Band gap
- C (diamond): 5.47 eV
- VC0.5: 0 eV